The band gap in AgIO₄ amounts to 1.69 eV.

Ag₂CO₃'s band gap is approximately 2.5 eV.